| formula | elastic constant C66 [GPa], experimental |
|---|---|
| Be (hexagonal, 298 K) | 132.8 |
| TiO2 (P42/mnm, rutile, 573 K) | 173.1 |
| LiTaO3 | 92.9 |
| Na0.91Ca0.09Al1.09Si2.91O8 (plagioclase) | 31.1 |
| Fe2SiO4 (fayalite, 300 K) | 57.26 |
| Ni2SiO4 (olivine, 298 K) | 78 |
| Mg2SiO4 (wadsleyite (β), 298 K) | 98 |
| CdSe (298 K) | 14.45 |
| GaN (P63mc, film, wurtzite, 298 K) | 115 |
| MgSiO3 (enstatite, orthorhombic pyroxene, 298 K) | 82 |
| HoNi2B2C (I4/mmm, 77 K) | 151.5 |
| Zr (P63/mmc, hcp, 673 K) | 22.9 |